Measured properties

[measured] Na2LiNiF6 (cryolite type): monoclinic angle β = 90 °
[measured] ErH(PO3)4: monoclinic angle β = 101 °
[measured] Hg3Se2UCl6 (monoclinic): monoclinic angle β = 92 °
[measured] Ca0.45Mg0.03Fe0.05Mn0.47SiO3 (johannsenite): monoclinic angle β = 104 °